{"formula": "Co", "source": "experimental", "melting point [°C]": 1500}
{"formula": "AgCl (face centered cubic)", "source": "experimental", "melting point [°C]": 455}
{"formula": "B (rhombohedral)", "source": "experimental", "melting point [°C]": 2075}
{"formula": "Tl (Im-3m, β, bcc (A2))", "source": "experimental", "melting point [°C]": 303.5}
{"formula": "CoO", "source": "experimental", "melting point [°C]": 1810}
{"formula": "MnAs", "source": "experimental", "melting point [°C]": 936}
{"formula": "Mo5Si3 (tetragonal)", "source": "experimental", "melting point [°C]": 2190}
{"formula": "Ba3Dy4O9", "source": "experimental", "melting point [°C]": 2050}
{"formula": "Y2O3", "source": "experimental", "melting point [°C]": 2440}
{"formula": "Pt", "source": "experimental", "melting point [°C]": 1765}
{"formula": "Nb3Si (incongruent)", "source": "experimental", "melting point [°C]": 1980}
{"formula": "CaSeO3", "source": "experimental", "melting point [°C]": 920}
{"formula": "Nd2Ge2Se7 (congruent)", "source": "experimental", "melting point [°C]": 1000}
{"formula": "YbB66 (cubic)", "source": "experimental", "melting point [°C]": 2150}
{"formula": "KIO3 (decomposition listed above 100 C)", "source": "experimental", "melting point [°C]": 560}
{"formula": "Mo2C (β, hcp)", "source": "experimental", "melting point [°C]": 2485}
{"formula": "NaThF5", "source": "experimental", "melting point [°C]": 760}
{"formula": "K2O2", "source": "experimental", "melting point [°C]": 545}
{"formula": "SiO2 (cristobalite, congruent)", "source": "experimental", "melting point [°C]": 1725}
{"formula": "HIO3 (P212121)", "source": "experimental", "melting point [°C]": 110}
{"formula": "MoC", "source": "experimental", "melting point [°C]": 2577}
{"formula": "Th2Se3 (incongruent (peritectic decomposition))", "source": "experimental", "melting point [°C]": 1480}
{"formula": "Tc", "source": "experimental", "melting point [°C]": 2180}
{"formula": "Li (bcc)", "source": "experimental", "melting point [°C]": 179}